compound	Schottky barrier for electrons (measured) [eV]
Si ((100) face, n-type, polycrystalline contact, with TiSi2)	0.6